Values from experiment

composition, source, birefringence
"SrTiO3 (99% 18O-substituted, ferroelectric, approximate low-temperature maximum, zero field)", lab-measured, 0.001
YAl3(BO3)4 (at 1064 nm), lab-measured, 0.068
"CaSO4 (at 589 nm, anhydrite)", lab-measured, 0.045
"Pb2As2S5 (at 589 nm, dufrenoysite)", lab-measured, 0.045
"SnO2 (P42/mnm, at 589 nm, cassiterite)", lab-measured, 0.09
"FeAsO4(H2O)2 (at 589 nm, scorodite)", lab-measured, 0.029
"KAlSi3O8 (at 589 nm, orthoclase)", lab-measured, 0.006
"SiO2 (at 491460 nm, quartz, at 610 GHz)", lab-measured, 0.0468
ZrO2, lab-measured, 0.07
"Al2O3 (R-3c, at 589 nm, corundum)", lab-measured, 0.009
CdSe (at 10600 nm), lab-measured, 0.018
"CaMgSi2O6 (at 589 nm, diopside, maximum birefringence)", lab-measured, 0.029
"MnCO3 (R-3c, rhodochrosite)", lab-measured, 0.214
"LiAlSi2O6 (at 589 nm, spodumene, kunzite variety)", lab-measured, 0.015
"Fe2O3 (at 589 nm, hematite)", lab-measured, 0.28
"Cu2Cl(OH)3 (at 589 nm, atacamite)", lab-measured, 0.047
"Al2Be3Si6O18 (beryl, emerald, natural gem with trace Cr and V)", lab-measured, 0.006
"Al2SiO5 (at 589 nm, andalusite)", lab-measured, 0.01
"Mg(OH)2 (at 589 nm, brucite, maximum birefringence)", lab-measured, 0.021
"CaSiO3 (P-1, at 589 nm, pseudowollastonite)", lab-measured, 0.044
"SnO2 (P42/mnm, at 578 nm, cassiterite, 808 K)", lab-measured, 0.0866
"CaMg(CO3)2 (at 589 nm, dolomite)", lab-measured, 0.179
"CdSiP2 (I-42d, at 2066 nm, chalcopyrite, 300 K)", lab-measured, 0.051
K4CdCl6, lab-measured, 0.0001